Values from experiment

In the laboratory, YbCo2 (Fd-3m, MgCu2 type (C15)) shows a unit cell of a = 7.12 Å.

According to lab measurements, CsHSO4 (powder, II) has a unit cell of a = 7.789 Å, b = 8.146 Å, c = 7.726 Å.

According to lab measurements, Cu2ZnSiSe4 (orthorhombic) has a unit cell of c = 6.44 Å.

In the laboratory, Pr0.36Ca0.64MnO3 (polycrystal) shows a unit cell of a = 5.374 Å, b = 5.369 Å, c = 7.576 Å.